compound	unit cell (experimental)
Pu2C3 (in equilibrium with carbon)	a = 8.13 Å